YAl2Si2 is a metal, with no band gap.

Another example is AgAlTe2, with a band gap of 2.27 eV.